Experimental results

When NaF (powder, lower-temperature range, for Na, 523 to 673 K) is measured, the diffusion prefactor D0 is 2.3e-07 cm²/s.
Researchers measured Fe0.943Al0.057 (polycrystal, for Fe, 1123 to 1458 K) and found that its diffusion prefactor D0 is 3.7 cm²/s.
When Si (amorphous, film, hydrogenated a-Si:H, n-type, 1000 ppm gas-phase doping, deuterium tracer, for H, 403 to 573 K) is measured, the diffusion prefactor D0 is 0.05 cm²/s.
Researchers measured Na (for Li, 291 to 358 K) and found that its diffusion prefactor D0 is 0.18 cm²/s.
Researchers measured Na (for Au, 274 to 350 K) and found that its diffusion prefactor D0 is 0.00033 cm²/s.
Researchers measured NiO (for S, 1273 to 1363 K) and found that its diffusion prefactor D0 is 0.00387 cm²/s.
When Fe (Im-3m, α, paramagnetic, for Zn, 1072 to 1169 K) is measured, the diffusion prefactor D0 is 60 cm²/s.
Researchers measured Mo0.2Ni0.8 (polycrystal, for Ni, 1223 to 1573 K) and found that its diffusion prefactor D0 is 0.19 cm²/s.